Experimental results

## Ti2AlC
Measured results
Vickers hardness: 5.55 GPa

## CuAl (polycrystal, η, 49 N load)
Measured results
Vickers hardness: 6.16 GPa

## WC ((0001) face, Meyer hardness, 1.08 HV)
Measured results
Vickers hardness: 18.036 GPa

## AlN (ceramic, dense ceramic, 298 K)
Measured results
Vickers hardness: 12 GPa

## TiO2
Measured results
Vickers hardness: 10.78 GPa

## BaSnO3 (Pm-3m, ceramic, cubic perovskite)
Measured results
Vickers hardness: 5 GPa

## Hf2PbC (polycrystal, 211 MAX phase, load 10 N)
Measured results
Vickers hardness: 3.8 GPa

## Al2O3 (polycrystal, approximate, 0.05-0.1 kg load, 1073 K)
Measured results
Vickers hardness: 6 GPa

## Al2O3 (ceramic, >99.8% pure, grain size 1.75 um)
Measured results
Vickers hardness: 20 GPa

## Si3N4
Measured results
Vickers hardness: 32 GPa

## CaTiO3 (ceramic, perovskite, 92% dense)
Measured results
Vickers hardness: 6.15 GPa

## GaP (50 g load)
Measured results
Vickers hardness: 9.4 GPa

## Nb4AlC3 (ceramic)
Measured results
Vickers hardness: 7 GPa

## H3BO3 (polycrystal, pellet, load 0.25 N)
Measured results
Vickers hardness: 0.05 GPa

## C (Fd-3m, diamond)
Measured results
Vickers hardness: 120 GPa

## TiB2 (ceramic, hot-pressed at 1650 C, 94.4% dense, 573 K)
Measured results
Vickers hardness: 13.8 GPa

## U
Measured results
Vickers hardness: 1.96 GPa

## LaMgAl11O19
Measured results
Vickers hardness: 16.2 GPa

## TiN (ceramic, micro-hardness)
Measured results
Vickers hardness: 20 GPa

## TiC (approximate value)
Measured results
Vickers hardness: 35 GPa

## TiC (873 K)
Measured results
Vickers hardness: 6.8 GPa

## Al2O3 (ceramic, 1273 K)
Measured results
Vickers hardness: 7 GPa

## Ta3B4
Measured results
Vickers hardness: 33 GPa

## SiC (100 gm load, approximate average over grain sizes, 298 K)
Measured results
Vickers hardness: 34.5 GPa